In the laboratory, SiO2 (amorphous, fused silica) shows a longitudinal speed of sound of 5900 m/s.
According to lab measurements, BaTiO3 (298 K) has a longitudinal speed of sound of 5000 m/s.